Laboratory data

In the laboratory, Fe (α, for Fe) shows an activation energy of diffusion of 2.6 eV.
In the laboratory, PbS (for Ni) shows an activation energy of diffusion of 0.95 eV.
In the laboratory, CoSi2 (for Co) shows an activation energy of diffusion of 2.8 eV.
According to lab measurements, Cu (volume diffusion, for Cu) has an activation energy of diffusion of 2 eV.
According to lab measurements, CdTe (chemical interdiffusion coefficient, not tracer self-diffusion, for Cd, 873 to 1073 K) has an activation energy of diffusion of 1.1 eV.
According to lab measurements, TiSi2 (film, lattice diffusion, for As) has an activation energy of diffusion of 1.8 eV.
In the laboratory, Si (for Ga, 1173 to 1323 K) shows an activation energy of diffusion of 3.9 eV.
In the laboratory, V (bcc, small D concentration, for D) shows an activation energy of diffusion of 0.073 eV.
In the laboratory, Si (for H, 673 to 773 K) shows an activation energy of diffusion of 0.56 eV.
According to lab measurements, Au0.49Zn0.51 (β', for Au, 701 to 923 K) has an activation energy of diffusion of 1.2 eV.
In the laboratory, Fe (bcc, for C) shows an activation energy of diffusion of 0.87 eV.
According to lab measurements, ZrN0.78 (for N, 1873 to 2473 K) has an activation energy of diffusion of 3.4 eV.
According to lab measurements, CsI (up to melting point, for Xe) has an activation energy of diffusion of 0.98 eV.
In the laboratory, Si (for P) shows an activation energy of diffusion of 3.9 eV.
According to lab measurements, SiO2 (amorphous, silica glass, for H2O) has an activation energy of diffusion of 0.79 eV.
According to lab measurements, AlSb (for Cu, 423 to 773 K) has an activation energy of diffusion of 0.36 eV.
According to lab measurements, Au (for Au) has an activation energy of diffusion of 1.8 eV.
In the laboratory, Si (amorphous, film, hydrogenated a-Si:H, about 14 at.% H, for H) shows an activation energy of diffusion of 1.5 eV.
In the laboratory, Ca5(PO4)3F (fluorapatite, low-temperature term of two-term fit, for Ca, along c, 1000 to 1800 K) shows an activation energy of diffusion of 2.5 eV.
According to lab measurements, Cu (fcc, volume self-diffusion, for Cu) has an activation energy of diffusion of 2.2 eV.
According to lab measurements, Fe (γ, fcc, for C) has an activation energy of diffusion of 1.6 eV.
According to lab measurements, Cu (for H, 720 to 1200 K) has an activation energy of diffusion of 0.4 eV.
In the laboratory, Fe (Im-3m, bcc, for H) shows an activation energy of diffusion of 0.087 eV.
According to lab measurements, ZnO (wurtzite, for D) has an activation energy of diffusion of 0.17 eV.
In the laboratory, SiO2 (amorphous, film, for H2) shows an activation energy of diffusion of 0.45 eV.
According to lab measurements, Si (for O, 973 to 1433 K) has an activation energy of diffusion of 2.5 eV.
In the laboratory, NaCl (impurity diffusion at low concentration, not saturation limit, for Co) shows an activation energy of diffusion of 1.1 eV.
In the laboratory, Li (for Li) shows an activation energy of diffusion of 0.58 eV.
In the laboratory, Si (neutral-vacancy component of diffusivity, for Al) shows an activation energy of diffusion of 3.4 eV.
According to lab measurements, NaCl (impurity diffusion in saturation limit, for Pb) has an activation energy of diffusion of 0.98 eV.
According to lab measurements, Ge (apparent diffusivity, dissociative mechanism, for Au) has an activation energy of diffusion of 2.5 eV.
In the laboratory, Ce0.9Gd0.1O2 (fluorite, tracer diffusion, for O) shows an activation energy of diffusion of 0.9 eV.